Experiment gives NiO (probably optical gap) a band gap of 4.2 eV.
Experiment gives Rb2HgP2Se6 (monoclinic) a band gap of 2.3 eV.